{"formula": "Nd0.05Y0.95Al3(BO3)4 (at 1064 nm, d11)", "source": "experimental", "second-harmonic coefficient [pm/V]": 1.5}
{"formula": "PbNb4O11 (at 1064.2 nm, d32, point group mm2)", "source": "experimental", "second-harmonic coefficient [pm/V]": -5.9}
{"formula": "HgS (at 10600 nm, trigonal, d11)", "source": "experimental", "second-harmonic coefficient [pm/V]": 50}
{"formula": "BaB2O4 (at 532 nm, d22)", "source": "experimental", "second-harmonic coefficient [pm/V]": 2.6}
{"formula": "PbNb4O11 (at 1064.2 nm, d32)", "source": "experimental", "second-harmonic coefficient [pm/V]": -5.9}
{"formula": "GaAs (at 1064 nm, d36)", "source": "experimental", "second-harmonic coefficient [pm/V]": 170}
{"formula": "LiInS2 (at 2300 nm, d24)", "source": "experimental", "second-harmonic coefficient [pm/V]": 5.7}
{"formula": "Ba2NaNb5O15 (d33)", "source": "experimental", "second-harmonic coefficient [pm/V]": -20}
{"formula": "Gd2(MoO4)3 (d33)", "source": "experimental", "second-harmonic coefficient [pm/V]": -0.04}
{"formula": "RbTiOPO4 (mm2, d15, fundamental 1064 nm where available)", "source": "experimental", "second-harmonic coefficient [pm/V]": 2}
{"formula": "K0.8Na0.2Ba2Nb5O15 (at 1064 nm, tetragonal, d31)", "source": "experimental", "second-harmonic coefficient [pm/V]": 14}
{"formula": "BaTiO3 (d31)", "source": "experimental", "second-harmonic coefficient [pm/V]": -14}
{"formula": "LiTaO3 (at 1064 nm, d33)", "source": "experimental", "second-harmonic coefficient [pm/V]": 14}
{"formula": "LiNbO3 (at 1150 nm, d22)", "source": "experimental", "second-harmonic coefficient [pm/V]": 2.1}
{"formula": "LiNbO3 (at 852 nm, d31, absolute value, doped 5 mol% MgO)", "source": "experimental", "second-harmonic coefficient [pm/V]": 4.9}
{"formula": "Ag3AsS3 (at 10600 nm, d22)", "source": "experimental", "second-harmonic coefficient [pm/V]": 18}